Experimental results

Researchers measured Hf (polycrystal, α, host contains 1.5 wt% Zr, for C, 1393 to 2033 K) and found that its activation energy of diffusion is 312.3 kJ/mol. When Ag0.5Au0.5 (for Ag, 903 to 1283 K) is measured, the activation energy of diffusion is 181.7 kJ/mol. When Ni0.887Cr0.111Mn0.002 (for Cr, 1373 to 1533 K) is measured, the activation energy of diffusion is 278.4 kJ/mol. When Fe (γ, for O, 1223 to 1373 K) is measured, the activation energy of diffusion is 166 kJ/mol.